Laboratory data

Measurements on AlN (ceramic, commercial sintered grade) yield a thermal conductivity of 170 W/(m K).
By experiment, one obtains for Ni0.76Al0.24 (300 K) a thermal conductivity of 21.37 W/(m K).